Values from experiment

formula, source, activation energy of diffusion [kcal/mol]
"U (γ, chemical diffusion, dilute solute, for Cr, 1173 to 1273 K)", experimental, 34
"Co (polycrystal, single fit to ferromagnetic and paramagnetic regions, for Co, 1045 to 1570 K)", experimental, 66
"Pb (Fm-3m, fcc, for Pb)", experimental, 24
"KAlSi3O8 (orthoclase, Or94 composition, 40Ar, for Ar, 773 to 1073 K)", experimental, 43